Experimental results

composition & method & magnetic order \\
\hline
Ho7Rh3 (Th7Fe3 type, zero field, 2 K) & experiment & antiferromagnetic \\
La2CoO4 (Cmce, powder, orthorhombic Cmca) & experiment & antiferromagnetic \\
CePdGe & experiment & antiferromagnetic \\
LaMnO3 (below 35 kOe, possibly canted) & experiment & antiferromagnetic \\
ErBa2Cu4O8 (R1-2-4 structure, 3-D ordering of Er moments) & experiment & antiferromagnetic \\
UPt3 (weak, coexists with superconductivity) & experiment & antiferromagnetic \\
Pr0.8Gd0.2B4 (ferromagnetic between 10.7 and 18.2 K) & experiment & antiferromagnetic \\
CuCl0.33Br0.67LaNb2O7 (P4/mmm, collinear) & experiment & antiferromagnetic \\
La2NiO4 & experiment & antiferromagnetic \\
GdCo2Fe2B & experiment & ferrimagnetic \\
CsMnF3 (hexagonal) & experiment & antiferromagnetic \\
LaMn3Cr4O12 (A-site ordered perovskite) & experiment & antiferromagnetic \\